Laboratory data

formula & method & formation enthalpy [kcal/mol] \\
\hline
NaHg & experiment & -11 \\